Values from experiment

In the laboratory, Ge0.3Si0.7 (n-type, As-doped, 300 K) shows a thermal conductivity of 0.06 W/(cm K).

In the laboratory, Mg (high-purity specimen, 600 K) shows a thermal conductivity of 1.49 W/(cm K).

According to lab measurements, Sn (white, tetragonal) has a thermal conductivity of 0.64 W/(cm K).

According to lab measurements, ZnO (ceramic, sintered, density 5.28 g/cm3, second run, 387 K) has a thermal conductivity of 0.242 W/(cm K).

In the laboratory, Y3Al5O12 (Ia-3d, garnet, lightly Cr4+-doped laser crystal) shows a thermal conductivity of 0.13 W/(cm K).

According to lab measurements, LaMnO3 has a thermal conductivity of 0.04 W/(cm K).

In the laboratory, SrTiO3 (ceramic, sintered, 333.2 K) shows a thermal conductivity of 0.06 W/(cm K).

According to lab measurements, Nb (1873 K) has a thermal conductivity of 0.691 W/(cm K).